Experimental results

| formula | activation energy of ionic conduction [eV], measured |
|---|---|
| Ce0.8Sm0.16Ca0.04O1.88 (ceramic, total conductivity in air, oxygen content nominal, for O, 623 to 873 K) | 0.87 |
| CuI (β, for Cu) | 1.1 |
| Bi2Sr2Nb2AlO11.5 (Aurivillius, for O) | 1.26 |
| CuI (α, 675 to 875 K) | 0.1982 |
| PbI2 (extrinsic, 2000 A thick plates, 468 to 548 K) | 0.42 |
| Li6PS5I (argyrodite, long-range conduction, low-temperature data, for Li) | 0.32 |
| HTiNbO5 (for H) | 0.14 |
| RbBr (near melting point, for Rb) | 2.03 |
| Li3N (for Li) | 0.19 |
| NaAl11O17 (beta alumina, approximate barrier to Na motion, for Na) | 0.15 |
| AgPO3 (amorphous, glass, for Ag) | 0.52 |
| NaAl11O17 (beta-alumina, for Na) | 0.13 |
| (ZrO2)0.92(Y2O3)0.08 (ceramic, approximate value, >98% dense, for O) | 0.8 |
| Ce0.83Dy0.14Ca0.03O1.90 (ceramic, total conductivity, for O) | 0.94 |
| La10Si5.2Fe0.8O26.6 (P63/m, apatite, for O, 673 to 823 K) | 1.01 |
| La0.9Sr0.1GaO3 (for O) | 0.81 |
| SiO2 (amorphous, ions diffused into fused silica, for Na) | 1.06 |
| HSbO3(H2O)2 (proton conduction, hydrated, for H) | 0.2 |
| Li6PS5Br (polycrystal, solution-synthesised, sintered at 550 C, for Li) | 0.302 |
| LaSrGa3O7 (for O) | 1.09 |
| LiHf2(PO4)3 (NASICON, approximate value shared by large-window NASICON phases, for Li) | 0.33 |
| LiNbO3 (in equilibrium with Li2O, 1 atm O2, above 700 C, for Li) | 1.9 |
| Gd2Zr2O7 (pyrochlore, dc conductivity, for O) | 1 |
| Ca0.65Gd0.35F2.35 (fluorite, for F) | 0.72 |
| Ag2HgI4 (α, for Ag, 323 to 366.4 K) | 0.3705 |
| Ce0.8Sm0.16Sr0.04O1.88 (ceramic, total conductivity in air, oxygen content nominal, for O, 623 to 873 K) | 0.87 |
| PbSnF4 (α, for F) | 0.41 |
| Ba2In1.5Ga0.5O5 (brownmillerite, for O) | 1.04 |
| Zr0.9Sc0.18Yb0.02O2.1 (ceramic, for O) | 0.54 |
| NaBr (intrinsic) | 1.78 |
| Li14Zn(GeO4)4 (lisicon, γII-Li3PO4 type, bulk conductivity, for Li) | 0.56 |
| PbI2 (low-temperature term of two-exponential fit, 423 to 648 K) | 0.4059 |